Task: give the experimental result for CaAl4O7 (at 589 nm, monoclinic, least principal value).
Answer: refractive index 1.6178

Task: give the experimental result for ZrO2.
Answer: refractive index 2.15

Task: give the experimental result for LiNbO3 (at 600 nm, in the basal plane, 298 K).
Answer: refractive index 2.3

Q: What refractive index has been measured for TlBrS (at 589 nm)?
A: 2.46.

Q: What refractive index has been measured for NaAlAsO4F (at 589 nm, least principal value)?
A: 1.634.

Task: give the experimental result for NaAlSi3O8 (at 589 nm, analbite (triclinic, disordered), greatest principal value).
Answer: refractive index 1.534

Task: give the experimental result for TmFeO3 (at 429500 nm, orthoferrite, at 698 GHz, along b, 300 K).
Answer: refractive index 4.71

Task: give the experimental result for GeS (zero-frequency limit, electronic part only, 298 K).
Answer: refractive index 3.5

Q: What refractive index has been measured for K2MgSi3O8 (at 589 nm, along c)?
A: 1.524.

Task: give the experimental result for K2H(IO3)2Cl (at 1060 nm, along b, 298 K).
Answer: refractive index 1.82

Task: give the experimental result for PbSiO3 (at 589 nm, alamosite, least principal value).
Answer: refractive index 1.947

Task: give the experimental result for K3NaFeCl6 (R-3c, at 589 nm, rinneite, in the basal plane).
Answer: refractive index 1.589

Q: What refractive index has been measured for BaTiO3 (at 633 nm, tetragonal, in the basal plane)?
A: 2.386.

Q: What refractive index has been measured for Sb2O4 (at 589 nm, cervantite)?
A: 2.

Q: What refractive index has been measured for CaCO3 (powder, chalk)?
A: 1.6.

Q: What refractive index has been measured for CaLiAl2(AlBeSi2)O10(OH)2 (C2/c, at 589 nm, bityite, 2M1 polytype, middle principal value)?
A: 1.659.

Q: What refractive index has been measured for Ca(OH)2 (at 589 nm, middle principal value)?
A: 1.55.

Q: What refractive index has been measured for MgCO3(H2O)5 (at 589 nm, lansfordite, natural crystals from Cogne, least principal value)?
A: 1.456.

Q: What refractive index has been measured for Si (amorphous, film, at 3000 nm)?
A: 3.4.

Task: give the experimental result for TlBr (at 589 nm).
Answer: refractive index 2.42

Task: give the experimental result for AgCl (at 430 nm).
Answer: refractive index 2.13

Task: give the experimental result for NaMnPO4 (Pnma, at 589 nm, natrophilite, olivine type, natural mineral, greatest principal value).
Answer: refractive index 1.684

Q: What refractive index has been measured for KH2PO4 (at 404.656 nm, tetragonal, in the basal plane)?
A: 1.5234.

Q: What refractive index has been measured for C (Fd-3m, diamond, visible)?
A: 2.42.